Experiments find that Cu (after 1.35 MeV electron irradiation at 10 K, for Cu, 37 to 60 K) has an interstitial migration energy of 0.1 eV.
Experiments find that Al (Fm-3m, fcc, for Al) has an interstitial migration energy of 0.12 eV.
Experiments find that AgBr (collinear interstitialcy jump enthalpy, for Ag) has an interstitial migration energy of 0.042 eV.
Experiment gives Cu (Fm-3m, fcc, for Cu) an interstitial migration energy of 0.117 eV.
Experiments find that AgCl (colinear interstitialcy mechanism, for Ag) has an interstitial migration energy of 0.008 eV.
Experiment gives Fe (from defect-cluster growth kinetics under electron irradiation, for Fe) an interstitial migration energy of 0.3 eV.
Experiments find that AgBr (colinear interstitialcy mechanism, for Ag) has an interstitial migration energy of 0.058 eV.
Experiments find that BaF2 (for F, 423 to 773 K) has an interstitial migration energy of 0.79 eV.
Experiment gives Ge (impurity interstitial, p-type, from 220-270 K annealing, for In) an interstitial migration energy of 0.7 eV.
Experiments find that CaF2 (non-collinear interstitialcy mechanism, for F) has an interstitial migration energy of 0.79 eV.
Experiment gives SrF2 (Fm-3m, fluorite, for F) an interstitial migration energy of 0.95 eV.
Experiment gives Cu (approximate, low-temperature recovery step, for Cu) an interstitial migration energy of 0.1 eV.
Experiment gives KBr (H centre (neutral halogen interstitial), thermally activated hopping, for Br) an interstitial migration energy of 0.09 eV.
Experiment gives KI (for He) an interstitial migration energy of 0.3 eV.
Experiment gives Cu (self-interstitial, for Cu) an interstitial migration energy of 0.12 eV.